Values from experiment

- BaTiO3 (ceramic, tetragonal): piezoelectric coefficient e15 (lab-measured) 11.6 C/m²
- KNbO3: piezoelectric coefficient e15 (lab-measured) 5.16 C/m²
- ZnS (hexagonal): piezoelectric coefficient e15 (lab-measured) -0.0638 C/m²
- LiGaO2 (mm2): piezoelectric coefficient e15 (lab-measured) -0.29 C/m²
- Ba0.4Na0.2NbO3 (mm2): piezoelectric coefficient e15 (lab-measured) 2.4 C/m²